Laboratory data

ZnO by measurement -> thermal conductivity 100 W/(m K)